Mn2O3 (Ia-3, α, bixbyite, to CaIrO3-type post-perovskite, 298 K) was studied experimentally, and its transition pressure equals 16 GPa.
As measured, Si (Si-VI, to hcp) is found to have a transition pressure of 40 GPa.
NH4I (393 K) was studied experimentally, and its transition pressure equals 0.1507 GPa.
SbCl3 (I, to phase II, 373 K) was studied experimentally, and its transition pressure equals 0.336 GPa.
As measured, InAs (Fm-3m, rock salt, to white tin structure) is found to have a transition pressure of 17 GPa.
As measured, KBr (polymorphic transition, 298 K) is found to have a transition pressure of 1.8 GPa.
As measured, RbBr (323 K) is found to have a transition pressure of 0.483 GPa.
Rb2S (Fm-3m, antifluorite, to anticottunite (anti-PbCl2)) was studied experimentally, and its transition pressure equals 0.7 GPa.
SmS (Fm-3m, NaCl type, to CsCl type (coordination 6 to 8)) was studied experimentally, and its transition pressure equals 42 GPa.
As measured, MnO (Fm-3m, rock-salt (B1), to antiferromagnetically ordered insulator (magnetic ordering), 298 K) is found to have a transition pressure of 30 GPa.
Ca (oC8, to oP4, 298 K) was studied experimentally, and its transition pressure equals 158 GPa.
BiFeO3 (first high-pressure orthorhombic phase, to second orthorhombic phase) was studied experimentally, and its transition pressure equals 7 GPa.